Reported measurements

H2O (at 405 nm, hexagonal ice, in the basal plane, 269.55 K) by measurement -> refractive index 1.3